composition	heat capacity (measured) [J/(mol K)]
TiB2 (303.15 K)	45